In the laboratory, Pb (approximate value) shows a work function of 4.1 eV. According to lab measurements, GaAs has a work function of 4.32 eV. In the laboratory, Nb (zero-temperature intercept of linear fit in T) shows a work function of 3.95 eV. In the laboratory, Nb (polycrystal, Richardson plot value, fitted with A) shows a work function of 4.19 eV. In the laboratory, Mg (average of widely scattered measurements) shows a work function of 3.46 eV. In the laboratory, B shows a work function of 4.6 eV. In the laboratory, CaO (film, coating on metal, extrapolated to 0 K from linear high-temperature fit) shows a work function of 1.86 eV. According to lab measurements, Bi (polycrystal, flagged as not well substantiated) has a work function of 4.22 eV. In the laboratory, MoSi2 shows a work function of 4.5 eV. In the laboratory, Rb (photocathode, photoelectric threshold) shows a work function of 2.1 eV. In the laboratory, Zn shows a work function of 4.25 eV. In the laboratory, Cr (approximate value) shows a work function of 4.6 eV. According to lab measurements, Sm has a work function of 2.95 eV. According to lab measurements, Si ((111) face, n-type, 1 ohm cm, 7x7 reconstructed, 298 K) has a work function of 5.05 eV. In the laboratory, K shows a work function of 2.1 eV. In the laboratory, Mg (polycrystal, flagged as not well substantiated) shows a work function of 3.66 eV. In the laboratory, Au (Fm-3m, (100) face, fcc) shows a work function of 5.22 eV. According to lab measurements, La (dhcp) has a work function of 3.5 eV. In the laboratory, Ta (anode relative to oxide-coated cathode) shows a work function of 4.4 eV. According to lab measurements, TiC0.988 has a work function of 3.35 eV. According to lab measurements, Cr (average over faces) has a work function of 4.37 eV. According to lab measurements, Ni (Fm-3m, (100) face, fcc) has a work function of 5.22 eV. In the laboratory, Ru ((0001) face) shows a work function of 5.52 eV. In the laboratory, Li (polycrystal, not well substantiated) shows a work function of 2.9 eV.